Measurements on GaN (P63mc, wurtzite, A exciton, low temperature, from 2s state) yield an exciton binding energy of 22.7 meV. By experiment, one obtains for CdS an exciton binding energy of 27 meV. By experiment, one obtains for GaN (P63mc, wurtzite, direct, A exciton) an exciton binding energy of 26.7 meV. By experiment, one obtains for GaN (film, free exciton) an exciton binding energy of 26.4 meV. Measurements on GaN (P63mc, wurtzite) yield an exciton binding energy of 25 meV. Measurements on ZnSe yield an exciton binding energy of 20 meV. By experiment, one obtains for ZnSiP2 (A exciton at pseudodirect gap, from n=1 and n=2 peaks) an exciton binding energy of 27 meV. Measurements on TlBr (indirect exciton X6+ to R6-) yield an exciton binding energy of 23 meV. Measurements on Ge (Fd-3m, diamond, higher of two listed values) yield an exciton binding energy of 4.2 meV.